- CaB3O3(OH)5(H2O)4 (P21/c, at 589 nm, inyoite, least principal value): refractive index (experimental) 1.49
- CaBa(CO3)2 (at 589 nm, alstonite, artificial crystal, least principal value): refractive index (experimental) 1.525
- LiF (at 10600 nm, 298 K): refractive index (experimental) 1
- MgF2 (at 700 nm): refractive index (experimental) 1.382
- Se (at 4000 nm, hexagonal, in the basal plane): refractive index (experimental) 2.9
- Cs2SnCl6 (Fm-3m, at 589 nm, cubic): refractive index (experimental) 1.672
- SiO2 (at 589 nm, tridymite, single listed value): refractive index (experimental) 1.47
- NaK(CN)2 (at 589 nm): refractive index (experimental) 1.465
- KTa0.52Nb0.48O3 (at 514 nm, perovskite, in the basal plane, 298 K): refractive index (experimental) 2.31
- Ag2SO4 (at 589 nm, orthorhombic, middle principal value): refractive index (experimental) 1.7719
- LiNbO3 (at 632.8 nm, in the basal plane): refractive index (experimental) 2.2956
- Al2O3 (R-3c, at 3800 nm, sapphire): refractive index (experimental) 1.684